Researchers measured W (polycrystal, 99.95% purity, 293 K) and found that its resistivity is 5.48 μΩ cm.